Experimental results

Task: give the experimental result for TbAl2.
Answer: unit cell a = 7.87 Å

Q: What unit cell has been measured for SrLa2Al2O7 (I4/mmm, powder, Sr3Ti2O7 type)?
A: a = 3.78 Å, c = 20.21 Å.

Task: give the experimental result for MnFe2O4.06 (Fd-3m, spinel, oxidized sample).
Answer: unit cell a = 8.51 Å

Task: give the experimental result for ThSiO4 (I41/amd, thorite).
Answer: unit cell a = 7.13 Å, c = 6.32 Å

Q: What unit cell has been measured for Fe41.2Nb25.7Ni33.1 (P63/mmc, C14 Laves)?
A: a = 4.79 Å, c = 7.78 Å.

Task: give the experimental result for UO2 (Fm-3m, fluorite).
Answer: unit cell a = 5.47 Å

Q: What unit cell has been measured for Nb2SnC (P63/mmc, Cr2AlC type)?
A: c = 13.77 Å.

Q: What unit cell has been measured for MgSiO3 (bridgmanite)?
A: a = 4.78 Å, b = 4.93 Å, c = 6.9 Å.

Q: What unit cell has been measured for Mg2P2O7(H2O)2?
A: a = 7.37 Å, b = 13.91 Å, c = 6.28 Å.

Q: What unit cell has been measured for NH4H2PO4 (tetragonal, point group -42m)?
A: a = 7.5 Å.

Q: What unit cell has been measured for CoSe2 (Pa-3, trogtalite)?
A: a = 5.87 Å.

Task: give the experimental result for NaGdO2 (tetragonal α-LiFeO2 structure).
Answer: unit cell a = 4.66 Å, c = 10.52 Å